{"formula": "Fe2O3 (α, hematite, 298 K)", "source": "experimental", "formation enthalpy [kJ/mol]": -824.6}
{"formula": "BiCl3 (polycrystal, 298 K)", "source": "experimental", "formation enthalpy [kJ/mol]": -378.7}
{"formula": "HgI2 (red)", "source": "experimental", "formation enthalpy [kJ/mol]": -105.44}
{"formula": "LiF (298 K)", "source": "experimental", "formation enthalpy [kJ/mol]": -613}
{"formula": "CuO", "source": "experimental", "formation enthalpy [kJ/mol]": -158.7}
{"formula": "SnO2 (298 K)", "source": "experimental", "formation enthalpy [kJ/mol]": -578.1}
{"formula": "SnSe (α, 298.15 K)", "source": "experimental", "formation enthalpy [kJ/mol]": -109.5}
{"formula": "InN", "source": "experimental", "formation enthalpy [kJ/mol]": -17}
{"formula": "NaO2 (298 K)", "source": "experimental", "formation enthalpy [kJ/mol]": -259}
{"formula": "Ba1.238UO3.407 (298.15 K)", "source": "experimental", "formation enthalpy [kJ/mol]": -1868}
{"formula": "CrF3 (298 K)", "source": "experimental", "formation enthalpy [kJ/mol]": -1174}
{"formula": "VC0.88 (298.15 K)", "source": "experimental", "formation enthalpy [kJ/mol]": -102.5}